{"formula": "NaClO(H2O)2.5", "source": "measured", "melting point [°C]": 58}
{"formula": "NH4NO3 (solid)", "source": "measured", "melting point [°C]": 169}
{"formula": "IF7 (above the 4.77 C sublimation point)", "source": "measured", "melting point [°C]": 6.45}
{"formula": "Au2Bi (maldonite, incongruent)", "source": "measured", "melting point [°C]": 371}